Reported measurements

formula	melting point (experimental) [°C]
Ba2B10O17	905